Values from experiment

By experiment, one obtains for SnO2 (visible light) a refractive index of 2.

Measurements on CdSe (at 800 nm, along c, 298 K) yield a refractive index of 2.6607.